Reported measurements

Researchers measured Cu2O (Pn-3m, cuprite) and found that its static permittivity is 7.1.
Researchers measured KNbO3 (clamped, along a) and found that its static permittivity is 34.
Researchers measured RbH2PO4 (unclamped, along c, 298 K) and found that its static permittivity is 25.
When SrF2 is measured, the static permittivity is 6.5.
Researchers measured CdTe (F-43m, zinc-blende, 80 K) and found that its static permittivity is 9.6.
Researchers measured AlN (manufacturer's data) and found that its static permittivity is 9.
When SiO2 (hexagonal, at 1 MHz, in the basal plane, 298 K) is measured, the static permittivity is 4.5.
When Al2O3 (ceramic, 99.9% Al2O3, at 10 GHz, 773 K) is measured, the static permittivity is 10.